Experiments find that WSi2 (298 K) has a thermal conductivity of 46 W/(m K).

Experiment gives Al2SiO5 (kyanite, along a, 310.9 K) a thermal conductivity of 17 W/(m K).

Experiments find that BaF2 has a thermal conductivity of 12 W/(m K).

Experiments find that MgCO3 (magnesite, average of literature measurements, mostly 20-35 C, 298 K) has a thermal conductivity of 7.3 W/(m K).

Experiment gives LiF (300 K) a thermal conductivity of 14 W/(m K).

Experiments find that KY(WO4)2 (along b, 152 K) has a thermal conductivity of 4.8 W/(m K).

Experiments find that SiO2 (amorphous, 373 K) has a thermal conductivity of 1.5 W/(m K).

Experiment gives MgO (ceramic, brick, density 3500 kg/m3, 873.15 K) a thermal conductivity of 12 W/(m K).

Experiments find that Al2O3 (α, along c, 1000 K) has a thermal conductivity of 10 W/(m K).

Experiments find that Li2CO3 (solid phase) has a thermal conductivity of 1.4 W/(m K).

Experiment gives CdS (polycrystal, pressed, 100 K) a thermal conductivity of 42 W/(m K).

Experiments find that Sn (body-centred tetragonal) has a thermal conductivity of 67 W/(m K).

Experiment gives Mg (commercially pure, 293 K) a thermal conductivity of 155 W/(m K).

Experiments find that Y2O3 (ceramic, colourless, 99% pure, oxidising atmosphere, 0.5-4% porosity, 2023 K) has a thermal conductivity of 2.4 W/(m K).

Experiment gives C (Fd-3m, diamond, natural type IIa, mean of 27 specimens, 320 K) a thermal conductivity of 1930 W/(m K).

Experiment gives YLiF4 (I41/a, Nd-doped laser crystal, 300 K) a thermal conductivity of 6 W/(m K).

Experiment gives LiCaAlF6 (colquiriite, Ce3+ or Cr3+ doped laser material, along a, 298 K) a thermal conductivity of 4.6 W/(m K).

Experiment gives Ti (high-purity grade, 573 K) a thermal conductivity of 19 W/(m K).

Experiments find that Ni (99.9% pure, 673 K) has a thermal conductivity of 59 W/(m K).

Experiments find that TiB2 (298 K) has a thermal conductivity of 98 W/(m K).

Experiments find that Ti (commercially pure, grade 2, 298 K) has a thermal conductivity of 16 W/(m K).

Experiment gives BN (hexagonal, pyrolytic BN, along c, 1073 K) a thermal conductivity of 2.9 W/(m K).

Experiment gives In (273 K) a thermal conductivity of 84 W/(m K).

Experiments find that Dy (polycrystal, 173.2 K) has a thermal conductivity of 9 W/(m K).

Experiments find that AgGaTe2 has a thermal conductivity of 1.9 W/(m K).

Experiments find that Nd (hcp, 300 K) has a thermal conductivity of 16 W/(m K).

Experiment gives C (P63/mmc, graphite, in the basal plane, 300 K) a thermal conductivity of 1960 W/(m K).

Experiment gives K (200 K) a thermal conductivity of 104 W/(m K).

Experiments find that Cu (293 K) has a thermal conductivity of 384 W/(m K).

Experiments find that Ge (400 K) has a thermal conductivity of 44 W/(m K).

Experiments find that UN (1000 K) has a thermal conductivity of 21 W/(m K).

Experiment gives La0.75Th0.2Fe3CoSb12 (filled skutterudite, lattice part, nearly constant over a wide temperature range) a thermal conductivity of 1 W/(m K).